Measured properties

ZnS (below 1213 K, for Zn) | experimental | diffusion prefactor D0 0.0003 cm²/s
Pd (for H, 473 to 1548 K) | experimental | diffusion prefactor D0 0.0029 cm²/s
Ag0.973Cd0.027 (for Ag, 773 to 1073 K) | experimental | diffusion prefactor D0 0.06 cm²/s
GaAs (for Cd) | experimental | diffusion prefactor D0 0.05 cm²/s
Ni (chemical diffusion, 0 to <1 at% Si, for Si, 1393 to 1573 K) | experimental | diffusion prefactor D0 1.5 cm²/s
Fe (Im-3m, α, δ, ferromagnetic state, for Ni, 873 to 953 K) | experimental | diffusion prefactor D0 1.4 cm²/s
GaAs (anomalous diffusion, for Cu, 373 to 773 K) | experimental | diffusion prefactor D0 0.03 cm²/s
Co (polycrystal, paramagnetic range, for Ni, 1465 to 1570 K) | experimental | diffusion prefactor D0 0.1 cm²/s
Nb0.18U0.82 (γ, chemical interdiffusion, for Nb, 1165 to 1398 K) | experimental | diffusion prefactor D0 0.00012 cm²/s
SiO2 (amorphous, film, for P) | experimental | diffusion prefactor D0 1e-08 cm²/s
Zr (polycrystal, α, for Be) | experimental | diffusion prefactor D0 0.33 cm²/s
Si (for Si, 1128 to 1448 K) | experimental | diffusion prefactor D0 154 cm²/s
Fe (bcc, dilute limit, for H) | experimental | diffusion prefactor D0 0.00042 cm²/s
Fe (Im-3m, polycrystal, α, paramagnetic, for Sn, 1073 to 1183 K) | experimental | diffusion prefactor D0 2.4 cm²/s
Si (intrinsic, for H) | experimental | diffusion prefactor D0 0.0094 cm²/s
K0.61Na0.39AlSi3O8 (alkali feldspar, QFM oxygen buffer, for Sr, along perpendicular to [001]) | experimental | diffusion prefactor D0 84000 cm²/s
Ge (for Zn, 900 to 1200 K) | experimental | diffusion prefactor D0 3.3 cm²/s
Si (apparent diffusivity, unlimited vacancy supply, interstitial-limited, for Au) | experimental | diffusion prefactor D0 0.018 cm²/s
Co0.48Ga0.52 (polycrystal, for Co) | experimental | diffusion prefactor D0 917 cm²/s
Al (for Cs, 453 to 573 K) | experimental | diffusion prefactor D0 0.01 cm²/s
Cu (for Fe, 989 to 1329 K) | experimental | diffusion prefactor D0 1 cm²/s
W (penetration depth above 2 um, for C) | experimental | diffusion prefactor D0 0.3 cm²/s
Ce (polycrystal, γ, below 1003 K, for Co) | experimental | diffusion prefactor D0 0.0016 cm²/s
Si (intrinsic, for Si) | experimental | diffusion prefactor D0 154 cm²/s